composition, source, band gap [eV]
"GaN (HVPE layer, includes any strain effects; free exciton A energy plus exciton binding energy, photoluminescence, 50 K)", measured, 3.5
SnSe (p-type), measured, 1.0